Researchers measured Y2O3 (cubic) and found that its density is 5.01 g/cm³. When Na2GeSe3 (monoclinic, second modification, calculated from lattice parameters) is measured, the density is 3.72 g/cm³. When SmCl3(H2O)6 is measured, the density is 2.407 g/cm³. When Co (printed as specific gravity) is measured, the density is 8.8 g/cm³.